Laboratory data

By experiment, one obtains for MgAl2O4 (Fd-3m, spinel, activity-corrected Al-Mg melt equilibrium, 298.15 K) a formation enthalpy of -550 kcal/mol. Measurements on SbCl3 (298 K) yield a formation enthalpy of -91 kcal/mol. Measurements on LaF3 (298 K) yield a formation enthalpy of -421 kcal/mol. Measurements on AlAs (298 K) yield a formation enthalpy of -29 kcal/mol.